compound, source, unit cell
Sm6NiGe2S14 (hexagonal), lab-measured, c = 5.74 Å